NdNiGe2 (Cmcm, CeNiSi2 type) | experimental | magnetic order ferromagnetic
Fe7Se8 (triclinic 4C) | experimental | magnetic order ferrimagnetic
TiAu (itinerant) | experimental | magnetic order antiferromagnetic
NpAsS (P4/nmm, ZrSiS type) | experimental | magnetic order ferromagnetic